Values from experiment

[measured] C (Fd-3m, diamond, 298 K): Knoop hardness = 7000 kgf/mm²
[measured] SiC (P63mc, 6H): Knoop hardness = 2920 kgf/mm²